Measured properties

| composition | monoclinic angle β [°], experimental |
|---|---|
| (Mg5Al)(Si3Al)O10(OH)8 (powder, clinochlore, monoclinic IIb-2) | 97 |
| Na2Mg(SO4)2(H2O)4 (blödite) | 101 |
| FeAsS (arsenopyrite, triclinic cell with alpha and gamma 90 deg) | 112 |
| Tm3Cu4Sn4 (powder, monoclinic, C12/m1 cell setting, 295 K) | 115 |
| MgZn (β, monoclinic) | 112 |
| NaCdIn2(PO4)3 (monoclinic) | 115 |
| Zn2Te3O8 (zincospiroffite, natural mineral, ideal formula) | 99 |
| ZnTlPO4 (NH4LiSO4-type framework) | 91 |
| CaAl2O4 (monoclinic) | 90 |
| K4Na4Al8Si8O32(H2O)10 (powder, amicite) | 88 |
| Pb37As50S112 (rathite-II) | 90 |
| ZnFe2(SeO3)4 (monoclinic) | 92 |
| AuTeI | 106 |
| RbErP2O7 (NaFeP2O7 (I) type) | 105 |
| CaAl2SiO6 (tschermakite, diopside type) | 106 |
| Bi2O3 (α (bismite), 298 K) | 90 |
| Cu(NH3)4(MnO4)2 | 96 |
| Tb2(OH)4SO4(H2O)2 (powder) | 90 |
| BaTlP3O9(H2O)1 (II) | 95 |
| InTeCl (monoclinic) | 92 |
| NbI5 (monoclinic) | 109 |
| Ba0.5Sr0.5CO3 (powder, δ (monoclinic, metastable)) | 110 |
| Sn4.11Bi22.60Se38 (monoclinic) | 131 |
| Ca4GdO(BO3)3 (Yb-doped) | 101 |
| Ag2In2GeSe6 | 110 |
| In12Sn5S23 (monoclinic) | 122 |
| Ca2FeMoO6 (298 K) | 90 |
| SiO2 (moganite (lutecite), monoclinic) | 90 |
| AlH2P3O10 (form II, P21/n setting) | 102 |
| Hg2P2Se6 (monoclinic) | 99 |
| Li4Zn1.5SbO6 (powder) | 111 |
| Cs(UO2)(PO3)3 | 104 |